Q: What standard entropy has been measured for Ti (298 K)?
A: 7.2 cal/(mol K).

Task: give the experimental result for SiO2 (cristobalite II, 298 K).
Answer: standard entropy 10.19 cal/(mol K)

Q: What standard entropy has been measured for Zn(OH)2 (ε, 298.15 K)?
A: 19.5 cal/(mol K).

Q: What standard entropy has been measured for BaSrTiO4 (equimolar solid solution of Ba2TiO4 and Sr2TiO4, 298.16 K)?
A: 45.8 cal/(mol K).